Forbidden gap
- Ti70Nb30: 0 eV
- Ti75Nb25: 0 eV
- FeNb4Se8: 0 eV
- La3NbO7: 3.9 eV